Nickel phosphorus triselenide exhibits a forbidden gap of around 1.2 eV.

The forbidden gap of GaInP2 is 1.9 eV.